Values from experiment

SrFe0.8Mn0.2O2.82 (Pm-3m, powder, cubic perovskite, Fe3+ doublet; typical value for the Mn-substituted series, for Fe, 298 K) by measurement -> quadrupole splitting 0.62 mm/s
Fe(NH4)2(SO4)2(H2O)6 (for Fe, 298 K) by measurement -> quadrupole splitting 1.75 mm/s
Fe3(OH)6Cl (green rust GR1, Fe(II) doublet D2, for Fe, 20 K) by measurement -> quadrupole splitting 2.57 mm/s
FeSi (P213, epsilon, for Fe, 850 K) by measurement -> quadrupole splitting 0.22 mm/s
CaMg2.3Al0.7Fe0.1Al2.7Si1.2O10(OH)2 (mica, tetrahedral Fe3+, 70% of area, for Fe, 298 K) by measurement -> quadrupole splitting 0.66 mm/s
Ca2Mg4.7Fe0.3Si8O22(OH)2 (amphibole, octahedral Fe2+, area fraction 0.59, for Fe, 77 K) by measurement -> quadrupole splitting 3.17 mm/s
FeS2 (Pa-3, pyrite, mineral in coal, for Fe, 298 K) by measurement -> quadrupole splitting 0.58 mm/s
Sr0.7Nd0.3Fe10.7Co0.3O19 (P63/mmc, powder, magnetoplumbite, 4f1 site, nominal Fe-deficient composition, for Fe, 298 K) by measurement -> quadrupole splitting 0.17 mm/s